Measured properties

Tl2O (R-3m, trigonal) | lab-measured | unit cell a = 3.52 Å, c = 37.67 Å
Zn3(PO4)2(H2O)4 (parahopeite) | lab-measured | unit cell a = 5.77 Å, b = 7.55 Å, c = 5.3 Å
Sm2S3 (I-43d, γ, Th3P4 type) | lab-measured | unit cell a = 8.46 Å
Y5Co5Ga (Y5Co5Ga type) | lab-measured | unit cell a = 4.12 Å, b = 10.29 Å, c = 20.54 Å
PrB6 | lab-measured | unit cell a = 4.13 Å
V0.985Al0.015O2 (T (triclinic), 173 K) | lab-measured | unit cell a = 9.06 Å, b = 5.75 Å, c = 4.52 Å
VPt (AuCd type) | lab-measured | unit cell a = 2.69 Å, c = 4.41 Å
WP (MnP type) | lab-measured | unit cell a = 6.23 Å, b = 5.73 Å, c = 3.25 Å
Co4Ge13Y3 (Pm-3n, Pr3Rh4Sn13 type) | lab-measured | unit cell a = 8.77 Å
CaMnSiO4 (glaucochroite, olivine type, natural mineral) | lab-measured | unit cell a = 4.92 Å, b = 11.14 Å, c = 6.5 Å
V2GaN (P63/mmc, Cr2AlC type) | lab-measured | unit cell c = 12.93 Å
ThO2 (Fm-3m, thorianite, natural mineral, variable) | lab-measured | unit cell a = 5.59 Å
Cs4(UO2)(CO3)3 | lab-measured | unit cell a = 11.51 Å, b = 9.6 Å, c = 12.92 Å
DyMnO3 (orthorhombic) | lab-measured | unit cell a = 5.27 Å
Fe (γ, 1185 K) | lab-measured | unit cell a = 3.63 Å
Gd2Ni10B5 (298 K) | lab-measured | unit cell a = 17.64 Å, b = 9.12 Å, c = 9.49 Å